Measured properties

Si (for Pt) was studied experimentally, and its defect level above the valence band equals 0.34 eV.

As measured, Si (triple acceptor, first level, substitutional, for Cu) is found to have a defect level above the valence band of 0.24 eV.

Ge (acceptor, singly charged A-, for Fe) was studied experimentally, and its defect level above the valence band equals 0.34 eV.

As measured, Si (shallow acceptor, for Ga) is found to have a defect level above the valence band of 0.074 eV.

CdTe (acceptor, presumed Bi on Te site, for Bi) was studied experimentally, and its defect level above the valence band equals 0.3 eV.

CdTe (for Cd vacancy) was studied experimentally, and its defect level above the valence band equals 0.15 eV.

CdTe (acceptor, for Cd vacancy) was studied experimentally, and its defect level above the valence band equals 0.15 eV.

As measured, CdTe (acceptor, for Na) is found to have a defect level above the valence band of 0.058 eV.

As measured, GaAs (donor, substitutional, for Cr) is found to have a defect level above the valence band of 0.4 eV.

Si (donor, for Fe2B complex) was studied experimentally, and its defect level above the valence band equals 0.57 eV.

As measured, Si (acceptor, for Ni) is found to have a defect level above the valence band of 0.33 eV.

Ge (acceptor, Au- ion, for Au) was studied experimentally, and its defect level above the valence band equals 0.15 eV.